{"formula": "CrSi (298 K)", "source": "experimental", "formation enthalpy [kcal/mol]": -15}
{"formula": "AgCl", "source": "experimental", "formation enthalpy [kcal/mol]": -31}
{"formula": "Al4O4C (critically assessed value, 298 K)", "source": "experimental", "formation enthalpy [kcal/mol]": -558}
{"formula": "PuOCl (298 K)", "source": "experimental", "formation enthalpy [kcal/mol]": -220}
{"formula": "FeS (291 K)", "source": "experimental", "formation enthalpy [kcal/mol]": -23}
{"formula": "Sb4O6 (II, cubic, 298 K)", "source": "experimental", "formation enthalpy [kcal/mol]": -344}
{"formula": "Lu(NO3)3(H2O)5 (298 K)", "source": "experimental", "formation enthalpy [kcal/mol]": -646}
{"formula": "U(SO4)2 (298 K)", "source": "experimental", "formation enthalpy [kcal/mol]": -563}
{"formula": "Mn(NO3)2 (298 K)", "source": "experimental", "formation enthalpy [kcal/mol]": -135}
{"formula": "BaCO3 (Pnma, witherite, 298 K)", "source": "experimental", "formation enthalpy [kcal/mol]": -284}
{"formula": "HfO2 (298 K)", "source": "experimental", "formation enthalpy [kcal/mol]": -272}
{"formula": "LiCl (298 K)", "source": "experimental", "formation enthalpy [kcal/mol]": -99}
{"formula": "MnO2 (298 K)", "source": "experimental", "formation enthalpy [kcal/mol]": -125}
{"formula": "ICl (298 K)", "source": "experimental", "formation enthalpy [kcal/mol]": -8}
{"formula": "Zn(N3)2", "source": "experimental", "formation enthalpy [kcal/mol]": 51}
{"formula": "LaMg (298 K)", "source": "experimental", "formation enthalpy [kcal/mol]": -4.3}
{"formula": "Hg2K (298 K)", "source": "experimental", "formation enthalpy [kcal/mol]": -20}
{"formula": "PbSeO3 (298 K)", "source": "experimental", "formation enthalpy [kcal/mol]": -127}
{"formula": "RbCl (298 K)", "source": "experimental", "formation enthalpy [kcal/mol]": -105}
{"formula": "KNO2 (rhombic, 298 K)", "source": "experimental", "formation enthalpy [kcal/mol]": -88}
{"formula": "Ba(ClO3)2 (298 K)", "source": "experimental", "formation enthalpy [kcal/mol]": -182}
{"formula": "TaSi2 (P6222, C40)", "source": "experimental", "formation enthalpy [kcal/mol]": -28}
{"formula": "ScN", "source": "experimental", "formation enthalpy [kcal/mol]": -68}
{"formula": "TiBr4 (298 K)", "source": "experimental", "formation enthalpy [kcal/mol]": -155}
{"formula": "HgS (298 K)", "source": "experimental", "formation enthalpy [kcal/mol]": -13}
{"formula": "CuAl (298 K)", "source": "experimental", "formation enthalpy [kcal/mol]": -9.5}
{"formula": "AgCN (precipitated, described as amorphous)", "source": "experimental", "formation enthalpy [kcal/mol]": 31}
{"formula": "MnWO4 (derived using literature thermochemical data, 298 K)", "source": "experimental", "formation enthalpy [kcal/mol]": -316}
{"formula": "Na2Mg3Al2Si8O22(OH)2 (glaucophane)", "source": "experimental", "formation enthalpy [kcal/mol]": -2890}
{"formula": "EuC2 (298 K)", "source": "experimental", "formation enthalpy [kcal/mol]": -15}
{"formula": "Co3O4 (Fd-3m, spinel, 298 K)", "source": "experimental", "formation enthalpy [kcal/mol]": -216}
{"formula": "Tl2SeO4 (298 K)", "source": "experimental", "formation enthalpy [kcal/mol]": -151}